Values from experiment

In the laboratory, PtSb2 (Pa-3, cubic, second perpendicular ellipsoid mass, transverse) shows a hole mass of 0.06 m_e.

In the laboratory, AlSb (light holes, 300 K) shows a hole mass of 0.11 m_e.

In the laboratory, Mg2Sn (Fm-3m, antifluorite) shows a hole mass of 1.03 m_e.

According to lab measurements, GaP (single overall value) has a hole mass of 0.54 m_e.

In the laboratory, AgBr (polaron mass, uppermost valence band at L point, along [111]) shows a hole mass of 1.79 m_e.

According to lab measurements, PbS (Fm-3m, rock-salt, band edge, L point, longitudinal) has a hole mass of 0.1 m_e.

According to lab measurements, Ge (averaged effective mass from free-carrier dispersion, error 0.05) has a hole mass of 0.3 m_e.

In the laboratory, SiC (P63mc, 4H, in the basal plane, 298 K) shows a hole mass of 0.66 m_e.

According to lab measurements, SnSe (Pnma, orthorhombic) has a hole mass of 0.07 m_e.

In the laboratory, C (diamond, light holes, 300 K) shows a hole mass of 0.3 m_e.

According to lab measurements, Ge (light holes) has a hole mass of 0.044 m_e.

According to lab measurements, Ge (Fd-3m, diamond, light holes, 300 K) has a hole mass of 0.044 m_e.